## Dy0.15Ca0.85MnO3
Measured results
Néel temperature: 112 K

## NdB4 (P4/mbm, UB4 type, grown from Al flux)
Measured results
Néel temperature: 6.85 K

## UPt2Ge2 (P4/nmm, CaBe2Ge2 type)
Measured results
Néel temperature: 72 K

## FeO (face-centred cubic)
Measured results
Néel temperature: 185 K

## UO2 (Fm-3m, fluorite)
Measured results
Néel temperature: 30.4 K

## EuSO4
Measured results
Néel temperature: 0.43 K

## FeF2
Measured results
Néel temperature: 78.4 K

## Tb (approximate; antiferromagnetic only above the Curie point)
Measured results
Néel temperature: 229 K